Laboratory data

CaV6O16(H2O)9 (hewettite) was studied experimentally, and its density equals 2.6 g/cm³.